- H2O (ice, 18O tracer, for O): activation energy of diffusion (experimental) 15.7 kcal/mol
- Cu (for D, 720 to 1200 K): activation energy of diffusion (experimental) 8.794 kcal/mol
- SiO2 (amorphous, commercial silica glass, for Na, 523 to 846 K): activation energy of diffusion (experimental) 25.8 kcal/mol
- Pd0.74Ni0.26 (for T): activation energy of diffusion (experimental) 6 kcal/mol
- Zr (Im-3m, β (bcc), low-temperature term of two-exponential fit, for Zr): activation energy of diffusion (experimental) 27.6 kcal/mol
- Mg (for He, 673 to 848 K): activation energy of diffusion (experimental) 36 kcal/mol
- Mo (self-diffusion in Mo-0.26% Zr alloy, for Mo): activation energy of diffusion (experimental) 131.5 kcal/mol
- Ni (for Fe): activation energy of diffusion (experimental) 55 kcal/mol
- Co (polycrystal, for Co, 1393 to 1643 K): activation energy of diffusion (experimental) 64 kcal/mol
- Al (polycrystal, for Ce, 723 to 903 K): activation energy of diffusion (experimental) 26.6 kcal/mol
- Cd (for Pb, along c, 513 to 571 K): activation energy of diffusion (experimental) 16.46 kcal/mol
- Cr0.0993Ni0.9007 (polycrystal, for Ni, 1223 to 1523 K): activation energy of diffusion (experimental) 57 kcal/mol
- SiO2 (amorphous, fused silica, for He, 600 to 1300 K): activation energy of diffusion (experimental) 6.6 kcal/mol
- Fe0.75Ni0.25 (polycrystal, for Fe): activation energy of diffusion (experimental) 79 kcal/mol
- C (graphite, for Ni, along c, 1023 to 1333 K): activation energy of diffusion (experimental) 53.3 kcal/mol
- U (polycrystal, γ, for Co, 1056 to 1262 K): activation energy of diffusion (experimental) 12.57 kcal/mol